Researchers measured (Gd0.95Tb0.05)24Fe76 (amorphous, film, uniaxial Ku, growth dependent) and found that its magnetic anisotropy constant is 0.035 MJ/m³.